The conduction band of Li2MgSnSe4 lies about 2.62 eV above its valence band. Eg(Cu2MgSnS4) = 1.6 eV.